Values from experiment

formula, source, standard entropy [J/(mol K)]
CaHPO4(H2O)2 (298 K), experimental, 189.45